[experimental] LiTaO3 (R3c, at 450 nm, in the basal plane, 298 K): refractive index = 2.242
[experimental] Rb2Mn(SO4)2(H2O)6 (at 431 nm, middle principal value): refractive index = 1.4903
[experimental] Mg1.25Mn0.75ZnSiO4(OH)2 (Cmce, at 589 nm, gerstmannite, greatest principal value): refractive index = 1.678
[experimental] NH4H2PO4 (tetragonal (-42m), along c): refractive index = 1.477